{"formula": "Sr3(PO4)2", "source": "measured", "heat of fusion [kJ/mol]": 77}
{"formula": "Mg3Al2Si3O12 (pyrope, metastable congruent melting at 1500 K)", "source": "measured", "heat of fusion [kJ/mol]": 243}
{"formula": "KAlSi3O8 (metastable congruent melting)", "source": "measured", "heat of fusion [kJ/mol]": 58}
{"formula": "AuPb2", "source": "measured", "heat of fusion [kJ/mol]": 24}
{"formula": "Fe2SiO4 (fayalite)", "source": "measured", "heat of fusion [kJ/mol]": 89}
{"formula": "TeCl4", "source": "measured", "heat of fusion [kJ/mol]": 19}
{"formula": "I2", "source": "measured", "heat of fusion [kJ/mol]": 16}
{"formula": "Ba", "source": "measured", "heat of fusion [kJ/mol]": 7.7}
{"formula": "Na2B4O7", "source": "measured", "heat of fusion [kJ/mol]": 81}
{"formula": "SrB4O7", "source": "measured", "heat of fusion [kJ/mol]": 140}
{"formula": "BeI2", "source": "measured", "heat of fusion [kJ/mol]": 21}
{"formula": "AsCl3", "source": "measured", "heat of fusion [kJ/mol]": 10}
{"formula": "Tl", "source": "measured", "heat of fusion [kJ/mol]": 4.3}
{"formula": "P (red)", "source": "measured", "heat of fusion [kJ/mol]": 20}
{"formula": "Fe0.95O", "source": "measured", "heat of fusion [kJ/mol]": 31}
{"formula": "LiF (Fm-3m, NaCl structure)", "source": "measured", "heat of fusion [kJ/mol]": 26}
{"formula": "P (white)", "source": "measured", "heat of fusion [kJ/mol]": 0.62}
{"formula": "K2O", "source": "measured", "heat of fusion [kJ/mol]": 27}
{"formula": "Pu", "source": "measured", "heat of fusion [kJ/mol]": 2.8}
{"formula": "Li2SO4", "source": "measured", "heat of fusion [kJ/mol]": 7.7}
{"formula": "SrI2", "source": "measured", "heat of fusion [kJ/mol]": 20}
{"formula": "LiBr", "source": "measured", "heat of fusion [kJ/mol]": 18}
{"formula": "CaSiO3", "source": "measured", "heat of fusion [kJ/mol]": 60}
{"formula": "SmF3", "source": "measured", "heat of fusion [kJ/mol]": 52}
{"formula": "NaBO2", "source": "measured", "heat of fusion [kJ/mol]": 36}
{"formula": "NaF", "source": "measured", "heat of fusion [kJ/mol]": 33}
{"formula": "KOH", "source": "measured", "heat of fusion [kJ/mol]": 9.4}
{"formula": "B", "source": "measured", "heat of fusion [kJ/mol]": 50}
{"formula": "SbCl3", "source": "measured", "heat of fusion [kJ/mol]": 13}
{"formula": "Pt (Fm-3m, fcc (A1))", "source": "measured", "heat of fusion [kJ/mol]": 22}
{"formula": "CdCl2", "source": "measured", "heat of fusion [kJ/mol]": 30}
{"formula": "BeO", "source": "measured", "heat of fusion [kJ/mol]": 81}